Reported measurements

| compound | diffusion coefficient [cm²/s], measured |
|---|---|
| Fe3O4 (polycrystal, for Fe, 1073 K) | 3.3e-11 |
| AgBr (2-4 mol% Pb, for Pb, 622 K) | 1.2e-07 |
| Ge (for Zn, 1073 K) | 1e-12 |
| Ba2YCu3O6.768 (chemical diffusion, reduction step, averaged composition, for O, 873 K) | 3.3e-06 |